Values from experiment

As measured, HIO3 (α) is found to have a refractive index of 1.9.
NaCl (at 20000 nm) was studied experimentally, and its refractive index equals 1.4.
As measured, KFe(SO4)2(H2O) (at 589 nm, krausite, greatest principal value) is found to have a refractive index of 1.7.
As measured, Fe2O3 (R-3c, at 656 nm, hematite, relative to air, along c) is found to have a refractive index of 2.8.
As measured, Al2O3 (at 253.6 nm, along c, 297 K) is found to have a refractive index of 1.8.
As measured, TiO2 (P42/mnm, film, at 550 nm, rutile, nanocrystalline film, filtered cathodic vacuum arc) is found to have a refractive index of 2.6.
LiTaO3 (film, at 800 nm, epitaxial, along c) was studied experimentally, and its refractive index equals 2.2.
As measured, FeTeO3(OH)(H2O) (at 589 nm, sonoraite, least principal value) is found to have a refractive index of 2.
As measured, GaAs (at 885.6 nm, 298 K) is found to have a refractive index of 3.6.
KCl (at 589 nm, sylvine, cubic) was studied experimentally, and its refractive index equals 1.5.
As measured, AlSb (298 K) is found to have a refractive index of 3.2.
Ge (infrared, typical value in transparent range) was studied experimentally, and its refractive index equals 4.
Al2O3 (R-3c, at 644 nm, sapphire, in the basal plane, 298 K) was studied experimentally, and its refractive index equals 1.8.
KCl (at 200 nm) was studied experimentally, and its refractive index equals 1.7.
As measured, Ca4(Si3O8)(OH)2F2(H2O)2 (at 589 nm, zeophyllite, triclinic) is found to have a refractive index of 1.6.
BeAl2O4 (Pnma, at 589 nm, chrysoberyl, greatest principal value) was studied experimentally, and its refractive index equals 1.8.
As measured, In0.2Ga0.8As (film, at the band-gap photon energy, compressively strained on GaAs) is found to have a refractive index of 3.6.
MgSnCl6(H2O)6 (at 589 nm, in the basal plane, 298 K) was studied experimentally, and its refractive index equals 1.6.
BaTiO3 (tetragonal 4mm, in the basal plane, 303 K) was studied experimentally, and its refractive index equals 2.4.
Pb3(CO3)2(OH)2 (powder, white lead pigment) was studied experimentally, and its refractive index equals 2.
(NH4)2SiF6 (P-3m1, at 589 nm, bararite, in the basal plane) was studied experimentally, and its refractive index equals 1.4.
As measured, ZnS (F-43m, at 440 nm, sphalerite, synthetic) is found to have a refractive index of 2.5.
HgCl (I4/mmm, at 535 nm, calomel, in the basal plane) was studied experimentally, and its refractive index equals 2.
InAs (at 400 nm) was studied experimentally, and its refractive index equals 3.3.
As measured, LiF (at 123.98 nm) is found to have a refractive index of 1.6.
MnCO3 (R-3c, at 589 nm, rhodochrosite, greatest principal value) was studied experimentally, and its refractive index equals 1.8.
As measured, FeGe(OH)6 (P42/n, at 589 nm, stottite, in the basal plane) is found to have a refractive index of 1.7.
SiO2 (amorphous, fused quartz, visible) was studied experimentally, and its refractive index equals 1.5.
Na2HPO4(H2O)7 (at 671 nm, monoclinic, middle principal value) was studied experimentally, and its refractive index equals 1.4.
NaCa4Si8O20F(H2O)8 (at 589 nm, apophyllite-(NaF), least principal value) was studied experimentally, and its refractive index equals 1.5.
As measured, C (Fd-3m, at 400 nm, diamond) is found to have a refractive index of 2.5.
As measured, Y3Al5O12 (Ia-3d) is found to have a refractive index of 1.8.